Measured properties

In the laboratory, Cu15Si4 (cubic) shows a unit cell of a = 9.709 Å.
In the laboratory, Sb2S3 shows a unit cell of a = 11.223 Å, b = 11.303 Å, c = 3.838 Å.
In the laboratory, Zn3(AsO3)2 (reinerite) shows a unit cell of a = 6.092 Å, b = 14.407 Å, c = 7.811 Å.
In the laboratory, FeVO3F (P42/mnm, rutile) shows a unit cell of a = 4.57 Å, c = 2.97 Å.
According to lab measurements, Ba2YAlO5 (monoclinic) has a unit cell of a = 7.231 Å, b = 7.43 Å, c = 6.022 Å.
According to lab measurements, Cs2K2TeO5 (P42/mnm) has a unit cell of a = 9.162 Å, c = 9.592 Å.
According to lab measurements, Sr0.85La0.1TiO3 (Pm-3m, powder, perovskite, pseudocubic cell, octahedral tilting ignored) has a unit cell of a = 3.901 Å.
According to lab measurements, Li0.02(K0.4Na0.6)0.98NbO3 (ceramic, orthorhombic perovskite, with 0.5 wt% ZnO sintering aid, Bmm2 setting) has a unit cell of a = 5.656 Å, b = 3.934 Å, c = 5.622 Å.
In the laboratory, CaZrTi2O7 (zirconolite-2M) shows a unit cell of a = 12.445 Å, b = 7.288 Å, c = 11.487 Å.
According to lab measurements, Cu2NiSiS4 (zincblende-like, monoclinic, 300 K) has a unit cell of a = 5.143 Å, b = 5.311 Å, c = 5.179 Å.
According to lab measurements, Fe (γ, fcc, 1184 K) has a unit cell of a = 3.64 Å.
In the laboratory, Ba5Ta4O15 (P-3m1, Ba5Ta4O15 type) shows a unit cell of a = 5.79 Å, c = 11.75 Å.
In the laboratory, KTaO3 (cubic) shows a unit cell of a = 3.99 Å.
In the laboratory, NaTi2(PO4)3 (R-3c, rhombohedral) shows a unit cell of a = 8.49 Å, c = 21.78 Å.
According to lab measurements, ZnCMn3 (cubic, 298 K) has a unit cell of a = 3.924 Å.
According to lab measurements, GdFeB4 (YCrB4 type, 298 K) has a unit cell of c = 3.436 Å.
According to lab measurements, NaAlSi3O8 (low albite) has a unit cell of a = 8.142 Å, b = 12.785 Å, c = 7.159 Å.
According to lab measurements, Ba(Ho0.5Pa0.5)O3 ((NH4)3FeF6 type ordered perovskite) has a unit cell of a = 8.73 Å.
According to lab measurements, NaMgF3 (GdFeO3 type) has a unit cell of a = 5.363 Å, b = 5.503 Å, c = 7.676 Å.
In the laboratory, CuFeS2 (I-42d, chalcopyrite) shows a unit cell of a = 5.278 Å, c = 10.43 Å.
According to lab measurements, EuLiO2 (γ-RELiO2, Pbnm setting) has a unit cell of a = 5.335 Å, c = 3.471 Å.
In the laboratory, (NH4)2NaBi(NO2)6 (J2_1 or related cubic structure) shows a unit cell of a = 11.01 Å.
In the laboratory, Ni20Al3B6 (τ, cF116) shows a unit cell of a = 10.48 Å.
In the laboratory, LuSi2 (P6/mmm, AlB2 type, nominal composition, probably Si-deficient, along a) shows a unit cell of a = 3.745 Å.